composition	thermal conductivity (experimental) [W/(m K)]
Al2O3 (ceramic, 99.9% Al2O3, 293 K)	39
CsCdBr3 (P63/mmc, hexagonal, 298 K)	0.3